compound, source, refractive index
"Mg7(SiO4)3F2 (at 589 nm, humite, least principal value)", measured, 1.598
"CaB6O10(H2O)5 (P21/c, at 589 nm, gowerite, least principal value)", measured, 1.484
"(NH4)2Fe(SO4)2(H2O)6 (P21/c, at 589 nm, mohrite, middle principal value)", measured, 1.492
"YLiF4 (I41/a, at 1053 nm, tetragonal, in the basal plane)", measured, 1.448
"C (Fd-3m, at 527 nm, diamond)", measured, 2.427
"KH2PO4 (at 600 nm, absolute index, in the basal plane, 298 K)", measured, 1.5093
"Mg(ClO4)2(H2O)6 (at 589 nm, middle principal value)", measured, 1.482
"Li2CO3 (at 589 nm, middle principal value)", measured, 1.567
"LiI (Eu-activated, 298 K)", measured, 1.96
"NaPO3 (at 589 nm, β, greatest principal value)", measured, 1.525
"Ca2Cu5SbCl(OH)6(AsO4)4(H2O)6 (at 589 nm, richelsdorfite)", measured, 1.765
"VOSO4(H2O)5 (at 589 nm, minasragrite, middle principal value)", measured, 1.53
"ThO2 (film, at 550 nm, dip-coated film)", measured, 1.93
Lu3Al5O12 (ceramic), measured, 1.84
"Al2O3 (at 589 nm, sapphire, lower of the two principal indices)", measured, 1.76
"KNbO3 (at 633 nm, orthorhombic perovskite, polarised along a, middle principal value, 295 K)", measured, 2.2801
"Rb2Ca2V10O28(H2O)15 (at 589 nm, greatest principal value)", measured, 1.83
"Ni6Fe2(CO3)(OH)16(H2O)4 (at 589 nm, reevesite, Wolf Creek sample, along c)", measured, 1.65
"LiNbO3 (at 450 nm, along c)", measured, 2.2772
"(NH4)2Ni(SO4)2(H2O)6 (at 589 nm, Tutton's salt, least principal value)", measured, 1.4949
"AlF(OH)2 (at 589 nm, middle principal value)", measured, 1.552
"NaGaGe3O8 (at 589 nm, greatest principal value)", measured, 1.654
Ni (at 620 nm), measured, 1.82
"BaFeSi4O10 (P4/ncc, at 589 nm, gillespite, in the basal plane)", measured, 1.621